compound	density (lab-measured) [g/cm³]
Zn (P63/mmc, hcp, 313 K)	7.1
CeSI (R-3m, β)	4.8
Na2SO4 (thenardite)	2.6
B2O3 (amorphous, glass, 18-25 C, 298 K)	1.8
MoGe2 (I4/mmm, β, MoSi2 type, calculated from X-ray cell)	8.9
Rb4GeP4S12 (monoclinic, calculated from X-ray cell)	2.7
TeBr4 (given as specific gravity)	4.3
Ca2IrH5 (Fm-3m, fluorite-type metal lattice)	4.8
Mg2Sn (Fm-3m, CaF2 type)	3.6
CaMg0.52Fe0.48(CO3)2 (R-3, ankerite)	3
Ni9BiTeS8 (P4/mmm, tellurohauchecornite, calculated from X-ray cell)	6.5
TiC (film, fcc)	4.9